Measured properties

Experiments find that Al6Si2O13 (273 to 373 K) has a thermal conductivity of 7 W/(m K).
Experiments find that LaPO4 (P21/c, monazite, 973 K) has a thermal conductivity of 1.8 W/(m K).